In the laboratory, Pt shows a melting point of 1775 °C.
In the laboratory, VN shows a melting point of 2030 °C.
According to lab measurements, CaC2 (approximate) has a melting point of 2300 °C.
In the laboratory, BaBiB11O19 shows a melting point of 807 °C.
In the laboratory, Pt0.95Ir0.05 shows a melting point of 1775 °C.
According to lab measurements, Ni2Si (P63/mmc, high-temperature form, Ni2In type) has a melting point of 1318 °C.
According to lab measurements, SnSe (orthorhombic) has a melting point of 857 °C.
In the laboratory, Li3ThF7 shows a melting point of 573 °C.
According to lab measurements, Fe0.947O (wüstite, in equilibrium with iron) has a melting point of 1377 °C.
According to lab measurements, Ba has a melting point of 717 °C.
According to lab measurements, Co(ClO4)2(H2O)5 (hexagonal) has a melting point of 143 °C.
In the laboratory, CdGd2S4 (I-43d, Th3P4 type) shows a melting point of 1620 °C.
According to lab measurements, LaSbTe3 (incongruent) has a melting point of 650 °C.
According to lab measurements, SrB4O7 (orthorhombic) has a melting point of 997 °C.
In the laboratory, Ti3In4 (incongruent) shows a melting point of 796 °C.
According to lab measurements, Ba8Al10Si36 (Pm-3n, type I clathrate, approximate) has a melting point of 1150 °C.
In the laboratory, Li shows a melting point of 177.8 °C.
In the laboratory, CdS (approximate) shows a melting point of 1480 °C.
According to lab measurements, ZnSm4S7 (incongruent) has a melting point of 1450 °C.
In the laboratory, ReCl5 shows a melting point of 273 °C.
According to lab measurements, CsGa(PO3)4 (incongruent) has a melting point of 780 °C.
In the laboratory, EuSn3 (Pm-3m, AuCu3 type) shows a melting point of 784 °C.
In the laboratory, BeCl2 shows a melting point of 430 °C.
According to lab measurements, KHSO4 has a melting point of 218.6 °C.
According to lab measurements, YB2 (hexagonal) has a melting point of 2100 °C.
According to lab measurements, CO (solid, triple point) has a melting point of -205.07 °C.
According to lab measurements, BeAl2O4 (chrysoberyl) has a melting point of 1870 °C.
According to lab measurements, HgF2 (Fm-3m, fluorite, may decompose by reaction with container) has a melting point of 645 °C.
In the laboratory, KI (Fm-3m) shows a melting point of 681.8 °C.
According to lab measurements, Al6Si2O13 (mullite, approximate) has a melting point of 1830 °C.
According to lab measurements, Ca12Al14O33 (stabilized by water vapour, nearly anhydrous at melting) has a melting point of 1392 °C.
In the laboratory, HfN shows a melting point of 3385 °C.